Measured properties

BaF2 (at 400 nm) by measurement -> refractive index 1.5
SiC (P63mc, at 601.5 nm, 2H, in the basal plane) by measurement -> refractive index 2.6
Al2SiO4F2 (at 589 nm, topaz, greatest principal value) by measurement -> refractive index 1.6
Cu (at 488 nm) by measurement -> refractive index 1.1